Researchers measured PCl5 (average in PCl6- octahedra, for P-Cl) and found that its bond length is 2.06 Å.